## CaSiO3 (β, 298 K)
Experimental results
standard entropy: 82 J/(mol K)

## Fe3O4 (from free-energy function at 298.15 K, 298.15 K)
Experimental results
standard entropy: 146 J/(mol K)

## SiO2 (α-cristobalite, 298 K)
Experimental results
standard entropy: 42.68 J/(mol K)

## LiF (Fm-3m, rock-salt, 298 K)
Experimental results
standard entropy: 35.65 J/(mol K)

## HgO (montroydite, 298 K)
Experimental results
standard entropy: 70.18 J/(mol K)

## KBr (298 K)
Experimental results
standard entropy: 97 J/(mol K)

## CaO (298 K)
Experimental results
standard entropy: 39.3 J/(mol K)

## NH4Al(SO4)2(H2O)12 (tschermigite, 298 K)
Experimental results
standard entropy: 696.8 J/(mol K)

## MoCl4 (monoclinic, 298 K)
Experimental results
standard entropy: 159 J/(mol K)

## GaP (298 K)
Experimental results
standard entropy: 48.91 J/(mol K)

## Al2Si2O7(H2O)2 (298 K)
Experimental results
standard entropy: 205 J/(mol K)

## Te (298 K)
Experimental results
standard entropy: 49.52 J/(mol K)